FePTa4 (P4/mcc, Nb4CoSi type, X-ray density) by measurement -> density 14.45 g/cm³
Mn5N2 by measurement -> density 6.21 g/cm³
VSi2 (hP9) by measurement -> density 4.63 g/cm³
Re (hexagonal close-packed) by measurement -> density 21.04 g/cm³
AlSb (F-43m, zincblende) by measurement -> density 4.22 g/cm³
Mg3(PO4)2(H2O)8 (bobierrite) by measurement -> density 2.2 g/cm³
Li (293 K) by measurement -> density 0.5334 g/cm³
Ag8SiS6 (orthorhombic) by measurement -> density 6.09 g/cm³
Ca3V10O28(H2O)17 (pascoite) by measurement -> density 2.46 g/cm³
NH4HSO3 (orthorhombic, 285 K) by measurement -> density 2.03 g/cm³
COF2 (solid at -190 C, 83 K) by measurement -> density 1.388 g/cm³
Al2O3 (polycrystalline fibre, along fibre) by measurement -> density 3.96 g/cm³
B (made from diborane) by measurement -> density 2.34 g/cm³
CuTi2(PO4)2O2 (P21/c, powder, α) by measurement -> density 3.71 g/cm³
Mg(OH)2 (brucite, X-ray density) by measurement -> density 2.368 g/cm³
AlO(OH) (diaspore, specific gravity of mineral) by measurement -> density 3.4 g/cm³
Zr4Al3 by measurement -> density 5.3 g/cm³
RbGe (cubic) by measurement -> density 3.66 g/cm³
Pd (Fm-3m, fcc, 293 K) by measurement -> density 11.97 g/cm³
CdNd2S4 (I-43d, Th3P4 type, directly measured) by measurement -> density 5.4 g/cm³
CeO2 (cubic, 296 K) by measurement -> density 7.132 g/cm³
Hf5GaSb3 (hexagonal, X-ray density) by measurement -> density 12.398 g/cm³
CsIn(SO4)2(H2O)12 (alum) by measurement -> density 2.24 g/cm³
Ru (rounded value, 298 K) by measurement -> density 12.3 g/cm³
CaNiBN (tetragonal, from X-ray cell) by measurement -> density 4.309 g/cm³
Ca(VO)2(PO4)2(H2O)5 (sincosite, calculated from X-ray cell) by measurement -> density 2.97 g/cm³
P2O4 (orthorhombic, 294 K) by measurement -> density 2.54 g/cm³
Ir3Si2 (hexagonal) by measurement -> density 15.22 g/cm³
Co3S4 (linneite) by measurement -> density 4.86 g/cm³
CuSO4(H2O)5 by measurement -> density 2.2 g/cm³
TiO2 by measurement -> density 4.17 g/cm³
MnO2 (Pnma, ramsdellite, measured specific gravity) by measurement -> density 4.83 g/cm³